{"formula": "BaCl2 (298 K)", "source": "experimental", "formation enthalpy [kcal/mol]": -205.6}
{"formula": "FeCO3 (291 K)", "source": "experimental", "formation enthalpy [kcal/mol]": -172.6}
{"formula": "Be3N2 (298.15 K)", "source": "experimental", "formation enthalpy [kcal/mol]": -133.4}
{"formula": "(NH4)2SnCl6 (298 K)", "source": "experimental", "formation enthalpy [kcal/mol]": -295.6}
{"formula": "SeO3 (298 K)", "source": "experimental", "formation enthalpy [kcal/mol]": -39.9}
{"formula": "PtBr2 (298 K)", "source": "experimental", "formation enthalpy [kcal/mol]": -23.1}
{"formula": "FeAl2O4 (298 K)", "source": "experimental", "formation enthalpy [kcal/mol]": -472.18}
{"formula": "LuI3 (β, 298 K)", "source": "experimental", "formation enthalpy [kcal/mol]": -133.2}
{"formula": "Pr2(SO4)3(H2O)8 (298 K)", "source": "experimental", "formation enthalpy [kcal/mol]": -1536}
{"formula": "Be(OH)2", "source": "experimental", "formation enthalpy [kcal/mol]": -216.6}
{"formula": "SrAl2O4 (298 K)", "source": "experimental", "formation enthalpy [kcal/mol]": -554.98}
{"formula": "MnCO3 (298 K)", "source": "experimental", "formation enthalpy [kcal/mol]": -212}
{"formula": "MoCl4 (298 K)", "source": "experimental", "formation enthalpy [kcal/mol]": -114.8}
{"formula": "P3N5 (from red P)", "source": "experimental", "formation enthalpy [kcal/mol]": -70.4}
{"formula": "Rb2O2 (298 K)", "source": "experimental", "formation enthalpy [kcal/mol]": -107}
{"formula": "ZnI2 (298 K)", "source": "experimental", "formation enthalpy [kcal/mol]": -49.7}